{"formula": "Ni5P2 (powder, LT)", "source": "experimental", "unit cell": "a = 6.617 Å, c = 12.288 Å"}